Experimental results

compound, source, bond length [Å]
Co (for Co-Co), experimental, 2.499
"Mg2SiO4 (modified spinel (β), average over polyhedra, for Si-O, 298 K)", experimental, 1.651
"CuFe2(SO4)4(H2O)6 (P21/c, ransomite, shortest S-O, S(1) site, for S-O)", experimental, 1.411
"Cd2V2O7 (C2/m, bridging O, for V-O)", experimental, 1.757
"Co(NH3)5(SCN)Cl2 (S-bonded thiocyanate isomer, for N-C)", experimental, 1.14
"Se (P21/c, γ monoclinic (Se8 rings), average, for Se-Se)", experimental, 2.334
Ir (for Ir-Ir), experimental, 2.708
"HoN (Fm-3m, rocksalt, for Ho-N)", experimental, 2.437
"K4Mo2Cl8(H2O)2 (metal-metal bond in Mo2Cl8 ion, for Mo-Mo)", experimental, 2.13
"NaMnF3 (Pnma, powder, distorted perovskite, mean of six distances, for Mn-F)", experimental, 2.11
"Na4Ge9O20 (I41/a, shortest, for Na-O)", experimental, 2.325
"CsMnCl3(H2O)2 (mean of 8 Cl, for Cs-Cl)", experimental, 3.6